Measured properties

formula & method & thermal conductivity [W/(cm K)] \\
\hline
Cr (purity at least 99.9%, 1000 K) & experiment & 0.653 \\
KBr (241 K) & experiment & 0.0555 \\
C (Fd-3m, diamond, type IIa, unirradiated, 320 K) & experiment & 19.1 \\
Al2O3 (sapphire, approximate value, substrate) & experiment & 0.3 \\
B4C (ceramic, hot-pressed, density 2.5 g/cm3, 1035.94 K) & experiment & 0.156 \\
Al2O3 (R-3c, ruby, doped with 0.05% Cr, 300 K) & experiment & 0.42 \\
Cu2O (fused from sintered pieces in oxygen, 353.2 K) & experiment & 0.0519 \\